Measured properties

Researchers measured K2S3O6 (orthorhombic) and found that its density is 2.304 g/cm³. When Ca4H(PO4)3(H2O)2.5 is measured, the density is 2.61 g/cm³. Researchers measured CoAs2 (safflorite) and found that its density is 7.461 g/cm³. When BaCoFe6O11 (R-3m, Y-type hexagonal ferrite) is measured, the density is 5.35 g/cm³. Researchers measured TiBe12 (hexagonal) and found that its density is 2.26 g/cm³. Researchers measured Pb0.65Mn2.85Ga3S8 (hexagonal, calculated from X-ray cell) and found that its density is 4.149 g/cm³. When Co(NH3)6(ReO4)3(H2O)2 (298 K) is measured, the density is 3.329 g/cm³. Researchers measured SiO2 (alpha-quartz) and found that its density is 2.655 g/cm³. When CaF2 (cubic, Eu-doped) is measured, the density is 3.18 g/cm³. When MnS (β, red, cubic) is measured, the density is 3.27 g/cm³. When MgFe2O4 (Fd-3m, spinel, high-temperature form) is measured, the density is 4.486 g/cm³. When Pb (solid at the melting point) is measured, the density is 11.01 g/cm³. Researchers measured HgO (Pnma, montroydite, from X-ray cell) and found that its density is 11.193 g/cm³. Researchers measured Co3O4 (cubic crystals) and found that its density is 6.11 g/cm³. Researchers measured InAsO4(H2O)2 (yanomamite, given as specific gravity) and found that its density is 3.92 g/cm³. When SiO is measured, the density is 2.15 g/cm³.